Experimental results

composition, source, work function [eV]
W (thermionic electron-gun filament), measured, 4.5
Sc2O3 (from Richardson lines), measured, 4.04
Ni ((100) face), measured, 4.75
Re (approximate), measured, 4.97
Ba, measured, 2.3
"Re (polycrystal, (0001) face, clean surface, 1354 K)", measured, 4.85
Ta, measured, 4.19
"Nd2O3 (effective work function at T, 1850 K)", measured, 3
W (Richardson plot value), measured, 4.5
"Ta (Im-3m, bcc)", measured, 4.35
Al, measured, 4.13
"W ((321) face, 78 K)", measured, 4.5
CuSbS2, measured, 4.86
"Cu (film, polycrystalline porous film as deposited on glass at 77 K, unannealed, 77 K)", measured, 4.4
"Rh (Fm-3m, fcc)", measured, 4.68
Mg (average of widely scattered measurements), measured, 3.46
Re ((1011) face), measured, 5.75
"Tb (P63/mmc, hcp)", measured, 3
Cd (carefully degassed sample), measured, 4.1
Cr3B4, measured, 3.1
"Ni (film, evaporated, disordered state)", measured, 4.63